Measured properties

compound, source, static permittivity
"Bi3LaTi3O12 (ceramic, at 100 kHz)", measured, 186
"Ag0.5Bi0.5WO4 (ceramic, microwave frequency)", measured, 35.9
"HgIn2Te4 (I-42m, defect stannite, in the basal plane, 300 K)", measured, 11.06
"Ta2O5 (film, at 0.1-50 kHz, anodic film)", measured, 25
"Ca0.45Li0.225Nd0.2583Dy0.0333TiO3 (ceramic, microwave)", measured, 105.1
"Cu2S (chalcocite, real part at 0.915 GHz, lossy mineral sample, 298 K)", measured, 17.14
"NaBrO3 (unclamped, at 1 kHz, 298 K)", measured, 5.7
Y2O2S (approximate value), measured, 18
"Al2O3 (sapphire, at 10 GHz, along c, 25 K)", measured, 11.6
CaAl2Si2O8 (anorthite), measured, 6.9
GaAs (at 10 GHz), measured, 13.1
AlAs (300 K), measured, 10.1